Laboratory data

According to lab measurements, GaAs (F-43m, zincblende, for Li) has an activation energy of diffusion of 1 eV. In the laboratory, SiC (α, N doped, for C, along c, 2123 to 2423 K) shows an activation energy of diffusion of 8.2 eV.